Measured properties

Cu (at 10000 nm) by measurement -> refractive index 12
KNH2SO3 (at 589 nm, greatest principal value) by measurement -> refractive index 1.5